Values from experiment

formula	superconducting temperature (lab-measured) [K]
YBa2Cu3O7 (ceramic, oxygen content inferred from Tc)	90
GePt	0.4